In the laboratory, LiCl (mean over range, 89 to 194 K) shows a volume thermal expansion coefficient of 100 10⁻⁶/K.
In the laboratory, Cs0.9K0.1Cl (Pm-3m, powder, CsCl type, above room temperature) shows a volume thermal expansion coefficient of 120 10⁻⁶/K.
According to lab measurements, Fe (γ (fcc), ambient pressure) has a volume thermal expansion coefficient of 65 10⁻⁶/K.
In the laboratory, CsI (mean over range, 303 to 348 K) shows a volume thermal expansion coefficient of 165 10⁻⁶/K.
In the laboratory, Zr (Hf content below 0.01%, 673 K) shows a volume thermal expansion coefficient of 24.72 10⁻⁶/K.
According to lab measurements, Al (400 K) has a volume thermal expansion coefficient of 80 10⁻⁶/K.
According to lab measurements, BiI3 (mean over range, 79 to 194 K) has a volume thermal expansion coefficient of 110 10⁻⁶/K.
According to lab measurements, RbCl (Fm-3m, B1, 196 to 273 K) has a volume thermal expansion coefficient of 98.5 10⁻⁶/K.
According to lab measurements, (Mg0.8Fe0.2)2SiO4 (Fd-3m, spinel, in vacuum, from Grüneisen-theory fit to measured V/V0, 294 K) has a volume thermal expansion coefficient of 17.6 10⁻⁶/K.
According to lab measurements, GeO2 (P42/mnm, rutile, 293 K) has a volume thermal expansion coefficient of 13.63 10⁻⁶/K.
According to lab measurements, Nb (Im-3m, bcc, solid at melting point, 2750 K) has a volume thermal expansion coefficient of 50.3 10⁻⁶/K.
According to lab measurements, PbCl2 (mean over range, 293 to 423 K) has a volume thermal expansion coefficient of 93 10⁻⁶/K.
In the laboratory, Al2O3 (R-3c, corundum, 300 K) shows a volume thermal expansion coefficient of 16.2 10⁻⁶/K.
In the laboratory, CaO (Fm-3m, lime, 298 to 1473 K) shows a volume thermal expansion coefficient of 42.5 10⁻⁶/K.
According to lab measurements, H2O (ice I, bulk ice, averaged and smoothed data, 140 K) has a volume thermal expansion coefficient of 69 10⁻⁶/K.
In the laboratory, MgAl2O4 (Fd-3m, normal spinel, 293 to 873 K) shows a volume thermal expansion coefficient of 24.9 10⁻⁶/K.